Experiment gives CoSe2 (powder, cubic, 2p3/2, overall peak before deconvolution, for Co) a core-level binding energy of 778.7 eV.

Experiments find that In (4p1/2, for In) has a core-level binding energy of 73.5 eV.

Experiments find that Pd (3d5/2, for Pd) has a core-level binding energy of 334.9 eV.

Experiments find that SnO2 (P42/mnm, film, rutile, 1s, lattice oxygen, film from annealed nanoparticle colloid, for O) has a core-level binding energy of 530.7 eV.

Experiment gives AlN (N 1s, for N) a core-level binding energy of 397.3 eV.

Experiment gives Y2O2Bi (film, 3d5/2, film with incidental F doping, C 1s at 284.8 eV, for Y) a core-level binding energy of 157.9 eV.

Experiment gives (Li(H2O)4)2Co(H2O)4Ce(H2O)3(CeMo12O42)(H2O)3 (3d, Ce4+, higher-energy peak, for Ce) a core-level binding energy of 905.2 eV.

Experiments find that ZnO (P63mc, film, wurtzite, 2p3/2, for Zn) has a core-level binding energy of 1021 eV.